Reported measurements

composition & method & bond length [Å] \\
\hline
Tl (Im-3m, β (bcc, W type), phase stable above 503 K, for Tl-Tl) & experiment & 3.36 \\
SeF3NbF6 (Se1 site, short bond, for Se-F) & experiment & 1.69 \\
Au0.1Ni0.9 (powder, fcc, mean over all atom pairs, disordered solid solution) & experiment & 2.53 \\
Zn(H2O)6(BrO3)2 (for Zn-O) & experiment & 2.12 \\
Co3(AsO4)2 (P21/c, shortest As-O at As(2) site, for As-O) & experiment & 1.681 \\
LaGdCuO4 (within the CuO2 sheet, for Cu-O) & experiment & 1.936 \\
MgAl2O4 (spinel, mean over octahedral site, for Al-O) & experiment & 1.926 \\
ZnSO4 (Pnma, CuSO4 type, mean of six in MeO6 octahedron, for Zn-O) & experiment & 2.14 \\
Ca3SiO5 (P-1, T1, average, for Si-O) & experiment & 1.633 \\
La1.8Bi0.2Cu0.5Mn1.5O6 (Pnma, powder, orthorhombic perovskite, Mn(Cu)-O2 shorter, mixed Mn/Cu site, for Mn-O, 298 K) & experiment & 1.9528 \\
AlP (tetrahedral structure, zinc blende or wurtzite, for Al-P) & experiment & 2.36 \\
Ni (Fm-3m, fcc, for Ni-Ni) & experiment & 2.5 \\
CaCO3(H2O)6 (C2/c, shortest Ca-O, to water oxygen, for Ca-O, 153 K) & experiment & 2.397 \\
DyFe3(BO3)4 (P3121, powder, Dy-O4, 11B-enriched, for Dy-O, 300 K) & experiment & 2.332 \\
Zn(H2O)6Zn3(Re6Se8(CN)6)2(H2O)18 (mean distance, for Re-Re) & experiment & 2.634 \\
BaCoO3 (P63/mmc, BaNiO3 type, for Co-O) & experiment & 1.874 \\